Measured properties

Researchers measured GaAs (at 37100 nm, peak value, approximate) and found that its extinction coefficient is 12.

Researchers measured ZnS (F-43m, at 150 nm, cubic) and found that its extinction coefficient is 1.5.

Researchers measured As2Se3 (at 200000 nm, along c) and found that its extinction coefficient is 0.019.

Researchers measured Y2O3 (at 60 nm) and found that its extinction coefficient is 0.54.